[lab-measured] GdCrO3 (orthorhombic): unit cell = a = 5.312 Å, c = 7.606 Å
[lab-measured] SrTiO3: unit cell = a = 3.906 Å